Laboratory data

Na0.47Bi0.47Ba0.06TiO3 (approximate, bulk, 298 K) by measurement -> static permittivity 1900
InSb (F-43m, zincblende) by measurement -> static permittivity 17
CaCO3 (aragonite, at about 100 Hz, along a) by measurement -> static permittivity 9.1
GaAs (microwave substrate, design value) by measurement -> static permittivity 13
BaTiO3 (tetragonal, approximate, around room temperature, along a) by measurement -> static permittivity 4000
NiO (static limit from optical data) by measurement -> static permittivity 12
CdSe (P63mc, wurtzite) by measurement -> static permittivity 9.7
Se (amorphous) by measurement -> static permittivity 7.2
Pb0.91La0.09(Zr0.65Ti0.35)0.9775O3 (film, perovskite, 0.1-100 kHz, 0.30 um fine-grained sol-gel film on platinised Si, 298 K) by measurement -> static permittivity 200
Al2O3 (α, along c) by measurement -> static permittivity 12
K3Li2Nb5O15 (unclamped, along c) by measurement -> static permittivity 100
Ca5Ta2TiO12 (ceramic, microwave, 0.1 wt% 2MgO-Al2O3-5SiO2 glass added) by measurement -> static permittivity 38
ZnO (298 K) by measurement -> static permittivity 8.5
Pb0.8Sn0.2Ti0.95Mn0.05O3 (ceramic, tetragonal perovskite, eps33 at constant stress, poled ceramic) by measurement -> static permittivity 146
LiNbO3 (unclamped (constant stress), along c, 298 K) by measurement -> static permittivity 30
Pb0.92La0.08(Zr0.65Ti0.35)0.98O3 (ceramic) by measurement -> static permittivity 3400
GaAs (F-43m, zincblende, clamped, 298 K) by measurement -> static permittivity 13
SiC by measurement -> static permittivity 9.5
BaTiO3 (ceramic, poled ceramic, along poling direction, 298 K) by measurement -> static permittivity 1700
PbZr0.95Ti0.05O3 (ceramic, doped with 0.8 mol% WO3, metastable ferroelectric state) by measurement -> static permittivity 303
TiO2 (ceramic, at 1 MHz, 358 K) by measurement -> static permittivity 94
LiF (at 1 MHz, 298 K) by measurement -> static permittivity 9
CaCO3 (calcite, along c) by measurement -> static permittivity 8.2
Zr0.875Sn0.25Ti0.875O4 (ceramic, at microwave frequency, about 10 GHz) by measurement -> static permittivity 38